Values from experiment

Si (amorphous) by measurement -> electron affinity 3.8 eV
GaP (F-43m, zincblende, 300 K) by measurement -> electron affinity 3.65 eV
Ga2O3 (β, bulk) by measurement -> electron affinity 4 eV
SiO2 by measurement -> electron affinity 0.9 eV
WO3 by measurement -> electron affinity 6.4 eV
ZnGeP2 by measurement -> electron affinity 3.5 eV
SiC (4H) by measurement -> electron affinity 3.6 eV
Ne (solid) by measurement -> electron affinity -1.1 eV
SiC (6H) by measurement -> electron affinity 3.45 eV
ZnS (300 K) by measurement -> electron affinity 3.9 eV
BaO (approximate value) by measurement -> electron affinity 1 eV
Si ((111) face) by measurement -> electron affinity 4.25 eV